Measured properties

As measured, Sb (mean over 0-100 C, 273 to 373 K) is found to have a heat capacity of 26 J/(mol K).
Se (grey, 298 K) was studied experimentally, and its heat capacity equals 25 J/(mol K).
As measured, C (diamond, 298 K) is found to have a heat capacity of 5.8 J/(mol K).
SiO2 (amorphous, quartz glass, 293 K) was studied experimentally, and its heat capacity equals 44 J/(mol K).
Am (298 K) was studied experimentally, and its heat capacity equals 26 J/(mol K).
As measured, CaSiO3 (wollastonite, natural mineral, 300 K) is found to have a heat capacity of 86 J/(mol K).
Hg2SO4 (298 K) was studied experimentally, and its heat capacity equals 133 J/(mol K).
As measured, MoC0.5 (300 K) is found to have a heat capacity of 30 J/(mol K).
As measured, MgF2 (P42/mnm, sellaite, 298 K) is found to have a heat capacity of 62 J/(mol K).
As measured, Hg2F2 (tetragonal, 298 K) is found to have a heat capacity of 100 J/(mol K).
TlCl (298 K) was studied experimentally, and its heat capacity equals 51 J/(mol K).
Mg2Si (Fm-3m, C1 type, 298 K) was studied experimentally, and its heat capacity equals 68 J/(mol K).